MgAl2O4 (ceramic, spinel, at 1 MHz, 298 K) was studied experimentally, and its static permittivity equals 7.5.
LaAlO3 (approximate, microwave substrate value) was studied experimentally, and its static permittivity equals 25.
As measured, Bi12TiO20 (sillenite, 298 K) is found to have a static permittivity of 52.
As measured, ZnTa2O6 (ceramic, at 8.5 GHz) is found to have a static permittivity of 34.
As measured, ZnO (in the basal plane) is found to have a static permittivity of 8.3.
As measured, SiO2 (amorphous, silica) is found to have a static permittivity of 3.8.
CaTiO3 (ceramic, microwave, about 7 GHz, approximate) was studied experimentally, and its static permittivity equals 170.
Ba0.56Sr0.44TiO3 (film, at 1 MHz, MOCVD film on p-Si) was studied experimentally, and its static permittivity equals 220.
As measured, S (native mineral) is found to have a static permittivity of 3.6.
As measured, Bi2O3 (film, RF sputtered) is found to have a static permittivity of 25.
KMgF3 (Pm-3m) was studied experimentally, and its static permittivity equals 6.
As measured, Y2O3 (film) is found to have a static permittivity of 16.
NaBr was studied experimentally, and its static permittivity equals 6.3.
As measured, BeO (P63mc, ceramic, wurtzite, at 1 MHz, 99.5% purity) is found to have a static permittivity of 7.
As measured, LiNbO3 (high frequency, clamped, along c) is found to have a static permittivity of 28.
HfO2 (film, approximate value, gate dielectric) was studied experimentally, and its static permittivity equals 20.